Experimental results

BiFeO3 (film, rhombohedral, weak ferromagnetism, from M-H loop) | experimental | saturation magnetisation 0.0062 T
Fe3O4 (magnetite, inverse spinel) | experimental | saturation magnetisation 0.67 T
Co (fcc) | experimental | saturation magnetisation 1.8 T
NdFe11TiN | experimental | saturation magnetisation 1.6 T
Fe0.942Si0.058 (3 wt% Si) | experimental | saturation magnetisation 1.9 T
FePd (P4/mmm, L1_0, 298 K) | experimental | saturation magnetisation 1.4 T